Measured properties

compound, source, electron mobility [cm²/(V s)]
"Bi2Te3 (film, 2.7e+19 carriers per cm³, n-type, in film plane, mixed (00l) + (1011) orientation, 298 K)", experimental, 62
"Cd2GeO4 (amorphous, film, 1e+20 carriers per cm³, degenerate n-type, Hall, 298 K)", experimental, 12
AgBr (300 K), experimental, 80
"AgBr (Fm-3m, NaCl structure, 300 K)", experimental, 60
"InP (film, 3.7e+14 carriers per cm³, n-type, compensation Na/Nd 0.05, 77 K)", experimental, 133000
Pb0.83Sn0.17Te (77 K), experimental, 40000
"ZnO (film, 4.3e+20 carriers per cm³, Al-doped, deposited at 170 C)", experimental, 7
"GaP (peak value, 70 K)", experimental, 3100
"Ga2Te3 (zincblende, 298 K)", experimental, 50
"CdSb (lightly doped, 300 K)", experimental, 300
"GaAs (n-type, Si-contaminated, not high purity, 300 K)", experimental, 3920
"GaAs (film, n-type epitaxial, sample 132B, 77 K)", experimental, 10200